Reported measurements

compound & method & heat of adsorption [kJ/mol] \\
\hline
Al (metal-H bond energy, relative to free H atom, for H, 298 K) & experiment & 253 \\
Fe ((110) face, α, initial, low coverage, dissociative, for H2) & experiment & 109 \\
W ((110) face, desorption energy, coverage 0-0.25, for Xe, 27 K) & experiment & 16 \\
W ((110) face, desorption activation energy, beta2 state, second order, most strongly bound state, for H2) & experiment & 138 \\
Pd (mobile adsorption model, hydrogen co-adsorbed, for Rn) & experiment & 37 \\
Au (for Hg) & experiment & 98 \\
Ni ((100) face, dissociative, zero-coverage limit, per O2 molecule, for O2) & experiment & 564 \\
Ni ((100) face, initial heat, low coverage, for C2H2, 300 K) & experiment & 264 \\